Reported measurements

According to lab measurements, GaSb (cubic (Td), light holes) has a hole mass of 0.05 m_e.

In the laboratory, InP (heavy holes, 300 K) shows a hole mass of 0.72 m_e.

According to lab measurements, GaN has a hole mass of 0.75 m_e.

According to lab measurements, PbSe (p-type, band edge, L-point ellipsoid, longitudinal, 1.2 to 4.2 K) has a hole mass of 0.068 m_e.

In the laboratory, PbSe (single-valley band curvature mass, longitudinal, 298 K) shows a hole mass of 0.095 m_e.

According to lab measurements, GaN (P63mc, wurtzite) has a hole mass of 1.1 m_e.

In the laboratory, Ge (approximate, averaged over direction, heavy holes) shows a hole mass of 0.3 m_e.

According to lab measurements, ZnTe (F-43m, zinc blende, single value) has a hole mass of 0.6 m_e.

According to lab measurements, Ge (conductivity, 300 K) has a hole mass of 0.23 m_e.

According to lab measurements, PbTe (band curvature mass, one valley, longitudinal, 298 K) has a hole mass of 0.27 m_e.

According to lab measurements, InAs (F-43m, zincblende, band edge, light holes) has a hole mass of 0.025 m_e.

In the laboratory, AlSb shows a hole mass of 0.39 m_e.

According to lab measurements, InAs (cubic, light holes) has a hole mass of 0.026 m_e.

According to lab measurements, Mg2Si (Fm-3m, CaF2 type, two degenerate upper valence bands, single value) has a hole mass of 0.9 m_e.

In the laboratory, InSb (band curvature, heavy holes, 298 K) shows a hole mass of 0.4 m_e.

In the laboratory, GaAs (F-43m, zincblende, light hole, along [111]) shows a hole mass of 0.08 m_e.